Researchers measured ThMn2Si2 (I4/mmm, ThCr2Si2 type) and found that its unit cell is a = 4.02 Å, c = 10.49 Å.
When Cu2Al3.6 (θ′ (tetragonal), metastable precipitate in aged Al-Cu alloy) is measured, the unit cell is a = 4.04 Å, c = 5.8 Å.
Researchers measured Cr2AlC (211 MAX phase) and found that its unit cell is a = 2.86 Å, c = 12.8 Å.
Researchers measured Yb2Ag7 (powder, Ca2Ag7 type) and found that its unit cell is a = 5.46 Å, c = 14.08 Å.
When Al2Si2O5(OH)4 (kaolinite) is measured, the unit cell is a = 5.16 Å, b = 8.94 Å, c = 7.4 Å.
When LaVO4 is measured, the unit cell is a = 7.04 Å, b = 7.27 Å, c = 6.72 Å.
Researchers measured EuFeO3 (orthorhombic, 298 K) and found that its unit cell is a = 5.37 Å, b = 5.61 Å, c = 7.68 Å.
Researchers measured Zn0.57Fe2.43O4 (Fd-3m, powder, spinel, fine-grained, crystallites about 60 nm) and found that its unit cell is a = 8.42 Å.
Researchers measured Bi2Mn4O10 and found that its unit cell is c = 5.77 Å.
Researchers measured Cu2(UO2)2(VO4)2(OH)2(H2O)6 (sengierite, natural mineral) and found that its unit cell is a = 10.62 Å, b = 8.1 Å, c = 10.11 Å.
Researchers measured Ca2Al0.57Fe1.43O5 (orthorhombic) and found that its unit cell is a = 5.59 Å, b = 14.61 Å, c = 5.38 Å.
Researchers measured K2.4Ga2.4Ge1.6Se8 (tetragonal) and found that its unit cell is a = 8.12 Å, c = 6.21 Å.
When NiMgSnO4 (Fd-3m, spinel) is measured, the unit cell is a = 8.56 Å.
When RbHSO4 (orthorhombic) is measured, the unit cell is a = 4.6 Å, b = 14.75 Å.
When BCN (powder, hexagonal, sample 2 of 3) is measured, the unit cell is a = 2.51 Å, c = 6.76 Å.
When Na2Fe3(PO4)3 (powder, alluaudite-type) is measured, the unit cell is a = 11.85 Å, b = 12.54 Å, c = 6.49 Å.
Researchers measured Pd5(GaAs)2 (hexagonal) and found that its unit cell is a = 6.73 Å, c = 3.38 Å.
When Mg7(SiO4)2(OH)6 (P63, phase A) is measured, the unit cell is a = 7.87 Å, c = 9.6 Å.
Researchers measured Ga0.897Sb0.103N (P63mc, film, wurtzite) and found that its unit cell is a = 3.2 Å, c = 5.21 Å.
Researchers measured Ca2Cu5Sb(AsO4)4(OH)6Cl(H2O)6 (richelsdorfite) and found that its unit cell is a = 14.08 Å, b = 14.2 Å, c = 13.47 Å.
When Ce2SnSe5 (tetragonal) is measured, the unit cell is a = 6.12 Å, c = 8.59 Å.
When Lu(Fe0.89Mo0.11)12 (I4/mmm, ThMn12 type) is measured, the unit cell is a = 8.48 Å, c = 4.76 Å.
Researchers measured CuNa6(P2O7)2(H2O)16 (triclinic) and found that its unit cell is a = 6.84 Å, b = 8.76 Å, c = 12.73 Å.
When AgAsZn (F-43m, MgAgAs type) is measured, the unit cell is a = 5.91 Å.